Experimental results

Cr2Te3 (NiAs type (B8) with vacant Cr sites) by measurement -> magnetic order ferromagnetic
Tb0.803Pr0.197 (P63/mmc, hcp, 4.2 K) by measurement -> magnetic order ferromagnetic
TbIr2Si2 (P) by measurement -> magnetic order antiferromagnetic
Sm (rhombohedral) by measurement -> magnetic order antiferromagnetic
SrGd2O4 (orthorhombic) by measurement -> magnetic order antiferromagnetic
Mn2PO4F by measurement -> magnetic order antiferromagnetic
Mn1.11Al0.89 (τ, tetragonal, metastable phase, 72 wt% Mn) by measurement -> magnetic order ferromagnetic
CoCO3 (R-3c, calcite type, with weak ferromagnetism, moments in basal plane) by measurement -> magnetic order antiferromagnetic
Co2FeAl by measurement -> magnetic order ferromagnetic
CoUO4 by measurement -> magnetic order antiferromagnetic
ScFe2 (P63/mmc, polycrystal, C14 MgZn2 type) by measurement -> magnetic order ferromagnetic
Fe2SiO4 (fayalite, collinear, prevailing on M2 site, 50 K) by measurement -> magnetic order antiferromagnetic
Tb (moments parallel in basal plane, below Curie temperature) by measurement -> magnetic order ferromagnetic
FeTiO3 (ilmenite, at low temperature, paramagnetic at room temperature) by measurement -> magnetic order antiferromagnetic
KCrF4 (polycrystal, α) by measurement -> magnetic order antiferromagnetic
AgNiO2 (2H delafossite) by measurement -> magnetic order antiferromagnetic
CaCo2P2 (I4/mmm, powder, ThCr2Si2 type, collapsed tetragonal, commensurate A-type) by measurement -> magnetic order antiferromagnetic
Y28Co72 (amorphous, 4.2 K) by measurement -> magnetic order ferromagnetic
NiF2 (tetragonal, canted sublattices) by measurement -> magnetic order antiferromagnetic
EuI2 by measurement -> magnetic order ferromagnetic
CeNiInH1.8 by measurement -> magnetic order ferromagnetic
MnCoVAl (fully compensated) by measurement -> magnetic order ferrimagnetic
Cr (incommensurate spin-density wave along [001]) by measurement -> magnetic order antiferromagnetic
LaFe11.4Si1.6 (cubic NaZn13 type) by measurement -> magnetic order ferromagnetic